Experimental results

[measured] MnI2 (P-3m1, CdI2 type, for Mn-I): bond length = 2.92 Å
[measured] CaAl4Si2O10(OH)2 (margarite, mean of tetrahedron, site T11, for Si-O): bond length = 1.622 Å